## (NH4)4(UO2)(CO3)3(H2O)2 (monoclinic, specific gravity)
Measured results
density: 2.8 g/cm³

## BaCa4Si16O36(OH)2(H2O)10 (Cmcm, macdonaldite)
Measured results
density: 2.3 g/cm³

## NiSe2 (Pa-3, 300 K)
Measured results
density: 6.8 g/cm³

## AmBe13
Measured results
density: 4.4 g/cm³

## CuP2 (CuP2 type, 298 K)
Measured results
density: 4.2 g/cm³

## PO2 (296 K)
Measured results
density: 2.5 g/cm³

## K2CO3(H2O)2
Measured results
density: 2 g/cm³

## LiAlO2
Measured results
density: 2.5 g/cm³

## Na2B5O8(OH)(H2O)2 (Pna21, nasinite, measured specific gravity)
Measured results
density: 2.1 g/cm³

## NH4Cl (solid, 155 K)
Measured results
density: 1.6 g/cm³

## Zn5(OH)8Cl2(H2O) (R-3m, simonkolleite, X-ray density)
Measured results
density: 3.4 g/cm³

## BaAl2Si2O8 (C2/c, celsian)
Measured results
density: 3.4 g/cm³

## Ce (298 K)
Measured results
density: 6.7 g/cm³

## Ti2O3 (298 K)
Measured results
density: 4.6 g/cm³

## Na (specific gravity relative to water at 4 C)
Measured results
density: 0.97 g/cm³

## SnI2 (monoclinic)
Measured results
density: 5.3 g/cm³

## Sr2SiS4 (monoclinic)
Measured results
density: 3.2 g/cm³

## Br2 (Cmce, orthorhombic, 123 K)
Measured results
density: 4 g/cm³

## Na22K(SO4)9(CO3)2Cl (hanksite)
Measured results
density: 2.6 g/cm³

## CaTiO3 (perovskite, doped synthetic)
Measured results
density: 4 g/cm³

## Ru (wrought metal)
Measured results
density: 12 g/cm³

## SrCO3 (strontianite, natural, 0.5 wt% BaO, 0.3 wt% CaO)
Measured results
density: 3.7 g/cm³

## Zr (bcc, 1525 K)
Measured results
density: 6.4 g/cm³

## KCl (sylvine)
Measured results
density: 2 g/cm³